Laboratory data

According to lab measurements, Cu0.706Zn0.294 (brass, nominal 70/30 by weight) has a density of 8550 kg/m³.